Values from experiment

formula & method & density [g/cm³] \\
\hline
KFe(SO4)2(H2O)12 & experiment & 1.83 \\
YOF & experiment & 5.18 \\
Li2TiO3 & experiment & 3.42 \\
NH4MgPO4(H2O) (Pmn21, dittmarite, calculated X-ray density) & experiment & 2.19 \\
Fe3B & experiment & 7.383 \\
CrB & experiment & 6 \\
CaSO4(H2O)0.5 (bassanite, synthetic hemihydrate) & experiment & 2.74 \\
Bi2MoO6 (γ high-temperature, orthorhombic) & experiment & 7.45 \\
Ba(IO3)2(H2O) (monoclinic) & experiment & 4.66 \\
SiO2 (amorphous, silica glass made at normal pressure) & experiment & 2.2 \\
Co0.436Pd0.564 (composition converted from weight percent, 293 K) & experiment & 10.7 \\
CoFe2O4 (Fd-3m, inverse spinel, 298 K) & experiment & 5.29 \\
LiFeSO4F (triclinic) & experiment & 3.23 \\
S (monoclinic, listed as specific gravity) & experiment & 1.96 \\
NaCl (rocksalt) & experiment & 2.165 \\
Ag2SrSiS4 (tetragonal) & experiment & 4.379 \\
CH (amorphous, film, a-C:H, dual beam CH4+Ar, H/C 1.0) & experiment & 1.8 \\
C (graphite, from specific gravity) & experiment & 2.25 \\
CaCO3 (R-3c, calcite, theoretical density of pure calcite) & experiment & 2.71 \\
K2ZrSi3O9(H2O) (P21/c, kostylevite, measured specific gravity, natural crystal) & experiment & 2.74 \\
CsBa2Br5 (Eu-doped) & experiment & 4.48 \\
Y5Ge3 (P63/mcm, Mn5Si3 type) & experiment & 5.57 \\
MnPb8(Si2O7)3 (barysilite) & experiment & 6.72 \\
DyCl3(H2O)6 & experiment & 2.554 \\